Laboratory data

Cd(OH)2 (γ, 133 K) | experimental | monoclinic angle β 91.52 °